{"formula": "NaI (260 K)", "source": "experimental", "bulk modulus [GPa]": 16.3}